Experimental results

[measured] SiC (P63mc, α, hexagonal, polytype uncertain): electronic permittivity = 6.7
[measured] SiO2: electronic permittivity = 2.4
[measured] H2O (ice I, square of optical refractive index, 243 K): electronic permittivity = 1.7
[measured] MgO (square of refractive index): electronic permittivity = 3
[measured] Ga2O3 (β, along a, 298 K): electronic permittivity = 3.7
[measured] ZnSe (F-43m, sphalerite): electronic permittivity = 5.9
[measured] EuO (Fm-3m): electronic permittivity = 5
[measured] GaAs (cubic): electronic permittivity = 11
[measured] KI (square of refractive index): electronic permittivity = 2.6
[measured] CuCl (F-43m, zincblende): electronic permittivity = 3.7
[measured] SrF2 (square of refractive index, labelled sodium D line): electronic permittivity = 2.1
[measured] GeS (orthorhombic, along b): electronic permittivity = 13